Li7PS6 (crystalline, synthesised in ethanol, for Li) by measurement -> activation energy of ionic conduction 0.43 eV
KI (intrinsic, anion vacancies, for I) by measurement -> activation energy of ionic conduction 2.28 eV
Na3PS4 (for Na) by measurement -> activation energy of ionic conduction 0.289 eV
Li2SO4 (polycrystal, β, for Li, 753 to 833 K) by measurement -> activation energy of ionic conduction 1.98 eV